Reported measurements

- V (1500 K): thermal conductivity (measured) 45.5 W/(m K)
- NH4Br (polycrystal, solid, pressed at 8,000 atm, 273 K): thermal conductivity (measured) 2.5 W/(m K)
- Al2O3 (ceramic, sintered, density 3.85 g/cm3, 293 K): thermal conductivity (measured) 28 W/(m K)
- Cd (P63/mmc, hcp, in the basal plane, 298 K): thermal conductivity (measured) 105 W/(m K)
- Al0.4Ga0.6N (film, 0.7 um thick HVPE film on sapphire, 300 K): thermal conductivity (measured) 25 W/(m K)
- TaB2 (1300 K): thermal conductivity (measured) 16.1 W/(m K)
- SrTiO3 (perovskite, lattice part, 1000 K): thermal conductivity (measured) 3.1 W/(m K)
- Ti (1900 K): thermal conductivity (measured) 27.9 W/(m K)
- Al2O3 (polycrystal, α, FP fiber, 298 K): thermal conductivity (measured) 37.7 W/(m K)
- Al2O3 (R-3c, corundum (α), along 60 deg to c, 673 K): thermal conductivity (measured) 12 W/(m K)
- Kr (solid, 70 K): thermal conductivity (measured) 0.38 W/(m K)
- TiO2 (P42/mnm, rutile, along c, 300 K): thermal conductivity (measured) 10.4 W/(m K)
- Si3N4 (ceramic, approximate, typical ceramic with sintering aids): thermal conductivity (measured) 30 W/(m K)
- Zr (hcp, 293 K): thermal conductivity (measured) 21.1 W/(m K)
- C (Fd-3m, film, diamond, CVD diamond): thermal conductivity (measured) 1100 W/(m K)
- Ru (hexagonal, 293 K): thermal conductivity (measured) 117 W/(m K)
- ZrCoSb (half-Heusler, lattice part, undoped, 298 K): thermal conductivity (measured) 19 W/(m K)
- H2 (solid, solid para-H2 with 0.5% ortho, 4 K): thermal conductivity (measured) 200 W/(m K)
- Al2O3 (ceramic, 99% purity, 1073 K): thermal conductivity (measured) 7 W/(m K)
- Pd (highest-purity specimen, 100 K): thermal conductivity (measured) 80 W/(m K)
- Li2SO4(H2O) (300 K): thermal conductivity (measured) 1.7 W/(m K)
- TiO2 (polycrystal, 1200 K): thermal conductivity (measured) 3.28 W/(m K)
- Cu (99.96% pure, 100 K): thermal conductivity (measured) 480 W/(m K)
- In2Te3 (F-43m, sphalerite (high-temperature form), approximate): thermal conductivity (measured) 0.8 W/(m K)